Sn3O2SO4 (orthorhombic) by measurement -> density 4.48 g/cm³
Sb (given as specific gravity, 298 K) by measurement -> density 6.7 g/cm³
NaFe3Al6Si6B3O30F (R3m, buergerite) by measurement -> density 3.31 g/cm³
CeN (cubic) by measurement -> density 8.09 g/cm³
Pu (given as specific gravity) by measurement -> density 19.84 g/cm³
CsMn4Cl9 (I41/a) by measurement -> density 3.22 g/cm³
H2O (P42/nmc, ice VI, metastable at atmospheric pressure, 110 K) by measurement -> density 1.33 g/cm³
ZrSiO4 (I41/amd, zircon, high-type zircon) by measurement -> density 4.65 g/cm³
AlSb (zinc blende) by measurement -> density 4.24 g/cm³
SiC (6H, 293 K) by measurement -> density 3.211 g/cm³
Ca3Cr2(SiO4)3 (Ia-3d, garnet, given as specific gravity) by measurement -> density 3.85 g/cm³
Pr2Fe14B by measurement -> density 7.43 g/cm³
BaAl2Si2O8 (celsian, natural mineral, 95 mol% celsian) by measurement -> density 3.31 g/cm³
Ca3Fe2Si3O12 (demantoid garnet) by measurement -> density 3.85 g/cm³
Al5(CO3)(OH)13(H2O)5 (scarbroite, calculated from X-ray cell) by measurement -> density 2.03 g/cm³
Ag0.9760Zn0.0240 (298 K) by measurement -> density 10.439 g/cm³
Be (polycrystal, commercial-purity grade I-70A) by measurement -> density 1.85 g/cm³
Al2O3 (corundum (sapphire)) by measurement -> density 4 g/cm³
SnO2 (P42/mnm, cassiterite, specific gravity) by measurement -> density 7.02 g/cm³
KUF5 (R-3, rhombohedral) by measurement -> density 5.38 g/cm³
La by measurement -> density 6.154 g/cm³
Li2SO4 (α, given as specific gravity) by measurement -> density 2.21 g/cm³
Ag2Cr2O7 (triclinic) by measurement -> density 4.77 g/cm³
Ce2C3 (I-43d, Pu2C3 type) by measurement -> density 6.969 g/cm³